In the laboratory, MgAl7O11.5 (Fd-3m, spinel, 298 K) shows a shear modulus of 114.8 GPa.
According to lab measurements, MgO (ceramic) has a shear modulus of 137 GPa.
In the laboratory, CaO (lime, isotropic average from single-crystal constants, 298 K) shows a shear modulus of 81.2 GPa.
According to lab measurements, Cu0.797Al0.1Zn0.103 (solid solution) has a shear modulus of 44.3 GPa.
In the laboratory, Cu0.736Zn0.264 (polycrystal, cold drawn, 298 K) shows a shear modulus of 36.3 GPa.
In the laboratory, CoO shows a shear modulus of 70 GPa.
In the laboratory, Ca3Fe2(SiO4)3 (andradite garnet) shows a shear modulus of 90 GPa.
According to lab measurements, Ru has a shear modulus of 193 GPa.